Measured properties

| compound | refractive index, measured |
|---|---|
| K2S2O6 (trigonal) | 1.455 |
| Al(NO3)3(H2O)9 (at 589 nm, orthorhombic) | 1.54 |
| Li2SO4(H2O) (at 589 nm, monoclinic, middle principal value) | 1.477 |
| BN (film, at 541 nm, glassy film from B2H6 and NH3 in H2, deposited at 600 C) | 1.8 |
| Na2WO4(H2O)2 (at 589 nm) | 1.5533 |
| Be3Al2(SiO3)6 (at 589.3 nm, beryl, approximate, varies between samples, along c) | 1.575 |
| LiIO3 (at 633 nm, hexagonal, along c) | 1.7367 |
| CaB3O4(OH)3(H2O)2 (at 589 nm, meyerhofferite, least principal value) | 1.5 |